## TbOs2
Experimental results
saturation moment per atom: 2.4 μB

## Zn0.5Fe2.5O4 (Fd-3m, spinel)
Experimental results
saturation moment per atom: 0.83 μB

## Mn2Sb
Experimental results
saturation moment per atom: 0.62 μB

## Tb0.8Gd0.2Al2 (4.2 K)
Experimental results
saturation moment per atom: 2.7 μB

## Cu2MnAl (Heusler, 77 K)
Experimental results
saturation moment per atom: 0.93 μB